Measured properties

In the laboratory, Sr6Sb4Mn3O14(OH)10 (I-43d, powder, garnet-type (hydrogarnet-like), cubic, MnO4 tetrahedron, for Mn-O) shows a bond length of 2.2 Å.